Reported measurements

Si (6e+16 carriers per cm³, n-type, phosphorus-doped, dopant concentration 6e16 cm-3) by measurement -> electron mobility 750 cm²/(V s)